Experimental results

[experimental] Ga2O3 (C2/m, film, β, n-type HVPE epilayer, before irradiation, ideality factor 1.13-1.21, with Ni, 300 K): Schottky barrier for electrons = 1.13 eV